composition, source, saturation magnetisation [T]
"Fe0.512Ni0.488 (50 wt% Ni, soft magnetic alloy)", measured, 1.6
Fe73Co27, measured, 2.36
"BaNi0.5ZnFe16.5O27 (W-type hexagonal ferrite, 293 K)", measured, 0.44
"BiFeO3 (film, rhombohedral, weak ferromagnetism, from M-H loop)", measured, 0.00616
"PbFe12O19 (film, M-type hexaferrite, oriented film, pulsed laser deposited on sapphire (0001))", measured, 0.207
"Gd0.86Y1.52Yb0.62Ga0.89Fe4.11O12 (Ia-3d, film, garnet, LPE epitaxial film on {111} Gd3Ga5O12)", measured, 0.015
"Co0.3Ni0.7 (Fm-3m, fcc)", measured, 1.03
Lu2Fe14B (300 K), measured, 1.17
Ni0.444Fe0.311Co0.245 (45Ni-30Fe-25Co by weight), measured, 1.55
MgFe2O4, measured, 0.15
Co63Fe7Zr6Ta4B20 (amorphous), measured, 0.54
"Ni (extrapolated to 0 K, 0 K)", measured, 0.64
"Fe20Ni60B20 (amorphous, film, sputtered, spontaneous value extrapolated from high field)", measured, 0.56
Y2.04Bi0.96Fe5O12 (film), measured, 0.199
Ba3Co2Fe24O41 (hexaferrite), measured, 0.34
Ni (300 K), measured, 0.6095
"CoFe2O4 (Fd-3m, inverse spinel, saturation flux density, 290 K)", measured, 0.5
"SrFe6Cr6O19 (polycrystal, M-type hexaferrite)", measured, 0.025
"MnFe2O4 (Fd-3m, inverse spinel, saturation flux density, 290 K)", measured, 0.5
Y2.53Gd0.47Ga1.05Fe3.95O12, measured, 0.015
"Fe (Im-3m, film, bcc, approximate, sputtered film, plateau at low nitrogen flow, 298 K)", measured, 2.136
"NiMnO3 (ilmenite, 298 K)", measured, 0.126
"Sm0.4Y0.6Fe10.7Ti1.3 (tetragonal 1:12, 298 K)", measured, 1.26
"MnGa (P4/mmm, film, L1_0, 100 nm thick textured film on MgO)", measured, 0.591